[measured] Pb3O4 (Pb(IV) site, for Pb-O): bond length = 2.15 Å
[measured] LiAl(MoO4)2 (P-1, shortest Al-O distance, for Al-O): bond length = 1.88 Å
[measured] Er (to 6 neighbours in adjacent layers, for Er-Er, 298 K): bond length = 3.467 Å
[measured] Np (Pnma, α, for Np-Np, 293 K): bond length = 2.599 Å
[measured] CaCO3 (R-3c, calcite, for C-O, 298 K): bond length = 1.288 Å
[measured] Na5P3O10 (P to unshared O, for P-O): bond length = 1.5 Å
[measured] CuNdO2 (R-3m, delafossite, for Nd-O): bond length = 2.37 Å
[measured] Te4O9 (Te(IV) site, shortest of four bonds, for Te-O): bond length = 1.883 Å